composition, source, Debye temperature [K]
"Ce (from specific heat at T near half the Debye temperature, calorimetric)", measured, 110
"YBa2Cu3O7 (nominal O7-δ, calorimetric)", measured, 400
"Co (limit T to 0 K, calorimetric)", measured, 460
Ne (solid), measured, 74.4